Fe0.8Al0.2 (powder, bcc, mechanically alloyed, nanocrystalline, approximate value, 298 K) by measurement -> unit cell a = 2.91 Å
Mn3C (Fe3C type) by measurement -> unit cell a = 4.53 Å, b = 5.08 Å, c = 6.772 Å
UPt3 (P63/mmc, Ni3Sn type) by measurement -> unit cell a = 5.75 Å
HgTlSb4S7 (vaughanite) by measurement -> unit cell a = 9.012 Å, b = 13.223 Å, c = 5.906 Å
NdCo0.82Ge2 (CeNiSi2 type) by measurement -> unit cell a = 4.21 Å, b = 16.7 Å, c = 4.152 Å
Mn2TiO4 (spinel) by measurement -> unit cell a = 8.687 Å
LiBi3O4I2 (I4/mmm, LiBi3O4Cl2 type) by measurement -> unit cell a = 3.949 Å, c = 13.22 Å
Al2O3 (δ) by measurement -> unit cell a = 7.96 Å, b = 7.96 Å
U2Mn3Si5 (P4/mnc, tetragonal) by measurement -> unit cell a = 10.57 Å, c = 5.435 Å
Co3Mo (P63/mmc, DO19) by measurement -> unit cell a = 5.125 Å, c = 4.113 Å
EuBr2 (SrBr2 type) by measurement -> unit cell a = 11.574 Å
CrBe2 (P63/mmc, MgZn2 type (C14)) by measurement -> unit cell a = 4.26 Å, c = 6.988 Å
LiH (Fm-3m, rock-salt, 7LiH isotopic composition, 513 K) by measurement -> unit cell a = 4.122 Å
NaAl1.5As0.5(As2O7)2 (triclinic) by measurement -> unit cell a = 7.727 Å, b = 7.118 Å, c = 4.839 Å
Ag2MnSnS4 (monoclinic) by measurement -> unit cell a = 6.651 Å, b = 6.943 Å, c = 10.536 Å
WC0.445 (P-31m, ε-W2C, trigonal, composition from chemical analysis) by measurement -> unit cell a = 5.185 Å, c = 4.723 Å